Measured properties

MgWO4 | experimental | density 6.9 g/cm³
Pt0.85Ir0.15 | experimental | density 22 g/cm³
SiO2 (quartz, from specific gravity) | experimental | density 2.6 g/cm³
Zn3Pb3TeV2O14 (trigonal) | experimental | density 6.3 g/cm³
ThSi1.67 | experimental | density 8 g/cm³
WC (298 K) | experimental | density 16 g/cm³
TlMnCrF6 (cubic) | experimental | density 5.1 g/cm³
MgO (800 K) | experimental | density 3.5 g/cm³